Q: What stacking-fault energy has been measured for Mg?
A: 0.078 J/m².

Q: What stacking-fault energy has been measured for Ni (powder)?
A: 0.11 J/m².